The valence and conduction bands of Hg2TeBr3 are separated by 2.03 eV.

The band gap of ditellurium bromide (Te2Br) is approximately 0.6 eV.